Laboratory data

compound	hardness (measured) [kgf/mm²]
AlSb (F-43m, zincblende)	400